Reported measurements

- Ba0.91Bi0.045K0.045TiO3 (ceramic, perovskite): ferroelectric Curie temperature (lab-measured) 136 °C
- PbTiO3 (perovskite): ferroelectric Curie temperature (lab-measured) 480 °C
- Pb(Mg0.3333Nb0.6667)0.9Ti0.1O3 (ceramic, relaxor, diffuse transition): ferroelectric Curie temperature (lab-measured) 40 °C
- (Na0.5Bi0.5)0.92Ba0.08TiO3: ferroelectric Curie temperature (lab-measured) 280 °C
- K0.5Na0.5NbO3 (ceramic, perovskite, textured, F001 96%): ferroelectric Curie temperature (lab-measured) 383 °C
- Ba0.8Sr0.2TiO3 (ceramic, tetragonal): ferroelectric Curie temperature (lab-measured) 45 °C
- Na0.52K0.435Li0.045Nb0.905Sb0.045Ta0.05O3 (ceramic): ferroelectric Curie temperature (lab-measured) 339 °C
- K0.5Bi0.5TiO3 (ceramic, tetragonal perovskite, relaxor, permittivity maximum at 1 MHz, undoped): ferroelectric Curie temperature (lab-measured) 384 °C
- KNbO3 (perovskite, cubic to tetragonal): ferroelectric Curie temperature (lab-measured) 435 °C
- Ba0.9Bi4.07Ti4O15 (ceramic, Ba-deficient, Bi-excess): ferroelectric Curie temperature (lab-measured) 440 °C
- Bi0.3664Pb0.6336Sc0.3564Ti0.6386Zn0.005O3 (ceramic, near morphotropic phase boundary): ferroelectric Curie temperature (lab-measured) 425 °C
- PbNb2O6 (tungsten-bronze type): ferroelectric Curie temperature (lab-measured) 570 °C